Laboratory data

Experiments find that MgGa1.9Mn0.1O4 (for Mn) has an effective paramagnetic moment of 5.2 μB. Experiment gives PuPt (Cmcm, CrB type, approximate, for Pu) an effective paramagnetic moment of 0.84 μB. Experiment gives KCrCl3 (at 290 K, antiferromagnetically coupled chains, for Cr, 290 K) an effective paramagnetic moment of 4.6 μB. Experiments find that Y3Fe62B14 (Im-3m, metastable crystalline phase, above Tc, for Fe) has an effective paramagnetic moment of 4.2 μB. Experiment gives MoCl3 (room-temperature value, reduced by antiferromagnetic Mo-Mo coupling, for Mo, 298 K) an effective paramagnetic moment of 0.7 μB. Experiment gives MnO (Fm-3m, rock salt, for Mn) an effective paramagnetic moment of 6 μB. Experiments find that Cr3Se4 (C2/m, monoclinic, for Cr) has an effective paramagnetic moment of 4.5 μB. Experiment gives Dy0.6Er0.4Al2 (average per rare-earth atom) an effective paramagnetic moment of 10 μB. Experiment gives FePS3 (for Fe) an effective paramagnetic moment of 4.9 μB. Experiments find that TbRhIn5 (for Tb, along [001]) has an effective paramagnetic moment of 9.7 μB. Experiment gives Fe2Mo3O8 (P63mc, for Fe, along c) an effective paramagnetic moment of 5.8 μB. Experiment gives KCuF3 (tetragonal distorted perovskite, Weiss constant included, for Cu) an effective paramagnetic moment of 2.2 μB. Experiment gives NpIr2 (Fd-3m, cubic Laves phase (MgCu2 type), modified Curie-Weiss fit, bare value before renormalisation, for Np) an effective paramagnetic moment of 2 μB. Experiments find that MnBr2 (fit 70-180 K, for Mn) has an effective paramagnetic moment of 5.8 μB. Experiments find that FeF2 (P42/mnm, rutile, Curie-Weiss fit above 100 K, for Fe) has an effective paramagnetic moment of 5.6 μB. Experiment gives Tm2(SO4)3(H2O)8 (from room-temperature susceptibility, Curie law without Weiss constant, for Tm, 298 K) an effective paramagnetic moment of 7.5 μB. Experiment gives Cs2CoCl4 (Curie-Weiss fit with temperature-independent paramagnetism subtracted, for Co, 80 to 300 K) an effective paramagnetic moment of 4.5 μB. Experiment gives Mn(NH3)2(CN)2 (for Mn, 293 K) an effective paramagnetic moment of 6.4 μB. Experiment gives La1.6Sr0.2Gd0.2CuO4 (tetragonal, for Gd) an effective paramagnetic moment of 8 μB. Experiments find that La1.85Sr0.15Cu0.875Ni0.125O4 (tetragonal, fit 20-300 K with temperature-independent term, for Ni) has an effective paramagnetic moment of 1.1 μB. Experiments find that Ho2RhSi3 (AlB2-derived hexagonal, for Ho) has an effective paramagnetic moment of 11 μB. Experiments find that MnCl2 (CdCl2 type, for Mn) has an effective paramagnetic moment of 5.7 μB. Experiments find that MnMo4S5 (for Mn) has an effective paramagnetic moment of 5.4 μB. Experiment gives YbAu4 (for Yb) an effective paramagnetic moment of 4.5 μB.